Some typical values of the band gap are 0 eV for IrNb and 0 eV for ThIrSi.